Laboratory data

Q: What Néel temperature has been measured for PrCo2Ge2 (upper limit of sine-modulated magnetic structure)?
A: 28 K.

Task: give the experimental result for Pr0.7Gd0.3B4.
Answer: Néel temperature 22 K

Q: What Néel temperature has been measured for YBa2Cu3O6.35 (plane Cu2 ordering, oxygen superstructure)?
A: 390 K.

Task: give the experimental result for CuF2.
Answer: Néel temperature 69 K